## Be
Measured results
heat capacity: 17 J/(mol K)

## Al2O3 (α)
Measured results
heat capacity: 79 J/(mol K)

## S (rhombic, 298 K)
Measured results
heat capacity: 23 J/(mol K)

## Pb (298 K)
Measured results
heat capacity: 27 J/(mol K)

## P (form melting at 317 K, 303.15 K)
Measured results
heat capacity: 23 J/(mol K)

## Bi (rhombohedral, 298 K)
Measured results
heat capacity: 26 J/(mol K)

## CdSO4
Measured results
heat capacity: 100 J/(mol K)

## LiI (fcc, 298 K)
Measured results
heat capacity: 51 J/(mol K)

## Zr
Measured results
heat capacity: 24 J/(mol K)

## Cu (99.9% purity, 293 K)
Measured results
heat capacity: 25 J/(mol K)

## RbCl (298 K)
Measured results
heat capacity: 51 J/(mol K)

## CaO (298.15 K)
Measured results
heat capacity: 42 J/(mol K)